KI (film, absorption shoulder assigned to onset of band-to-band transitions, optical absorption) by measurement -> band gap 6.2 eV
GaAs (77 K) by measurement -> band gap 1.51 eV
I (electrical and photoconductivity measurements) by measurement -> band gap 1.35 eV
FeOCl by measurement -> band gap 1.9 eV
GaN (α, direct) by measurement -> band gap 3.4 eV
In2S3 by measurement -> band gap 1.9 eV
MgO (Fm-3m, rock-salt) by measurement -> band gap 7.5 eV
NaBr (film, absorption shoulder assigned to onset of band-to-band transitions, optical absorption) by measurement -> band gap 7.7 eV
NaF by measurement -> band gap 11.5 eV
Ag3AsS3 (proustite) by measurement -> band gap 1.9 eV
InAs0.91Sb0.09 (300 K) by measurement -> band gap 0.29 eV
SnS (indirect, E parallel to b, along b, 300 K) by measurement -> band gap 1.09 eV
Al0.2Ga0.8As (on GaAs substrate) by measurement -> band gap 1.67 eV
AgInO2 (α, delafossite) by measurement -> band gap 1.92 eV
Hg0.8Cd0.2Te (F-43m, zincblende, 77 K) by measurement -> band gap 0.09 eV
B (approximate value) by measurement -> band gap 1.5 eV